Experimental results

Ca2Fe1.5Mn0.5O5 (brownmillerite) | measured | unit cell a = 5.362 Å, b = 15.051 Å, c = 5.528 Å
CuAu2Zn (CuAu2Zn type) | measured | unit cell a = 8.938 Å, b = 2.892 Å, c = 4.548 Å
KMg2Al2Ti(PO4)4(OH)3(H2O)15 (mantienneite, orthorhombic) | measured | unit cell a = 10.409 Å, b = 20.33 Å, c = 12.312 Å
SrO2 (I4/mmm, tetragonal CaC2 type) | measured | unit cell a = 3.567 Å, c = 6.616 Å
Cs3CoCl5 (I4/mcm) | measured | unit cell a = 9.219 Å, c = 14.554 Å
MgI8(H2O)6 | measured | unit cell a = 8.909 Å, b = 9.719 Å, c = 7.725 Å
Li2Se (Fm-3m, antifluorite) | measured | unit cell a = 6.005 Å
Cu0.5Fe1.5RhS4 (spinel) | measured | unit cell a = 9.8 Å
TiN (Fm-3m, film, NaCl type, normal to film, 9.7 GPa compressive residual stress) | measured | unit cell a = 4.277 Å
CoSb2 (arsenopyrite, 298 K) | measured | unit cell b = 6.38 Å
Na6P6O18(H2O)6 | measured | unit cell a = 11.58 Å, b = 18.54 Å, c = 10.48 Å
KFe(SO4)2 (yavapaiite) | measured | unit cell a = 8.15 Å, b = 5.162 Å, c = 7.855 Å
KIO4 (I41/a, tetragonal, H0_4) | measured | unit cell a = 5.73 Å, c = 12.604 Å
Sr0.5La0.3333TiO3 (Pm-3m, powder, perovskite, pseudocubic cell, octahedral tilting ignored) | measured | unit cell a = 3.895 Å
SiU3 (I4/mcm, SiU3 type) | measured | unit cell a = 6.03 Å, c = 8.7 Å
Mn (P4132, β) | measured | unit cell a = 6.302 Å